NiBr2 is a wide-gap material whose band gap is 3.5 eV.

CeNi5 has no band gap: it is a metal.